{"formula": "BaZrO3 (perovskite, in air, 298 to 1675 K)", "source": "experimental", "linear thermal expansion coefficient [10⁻⁶/K]": 7.5}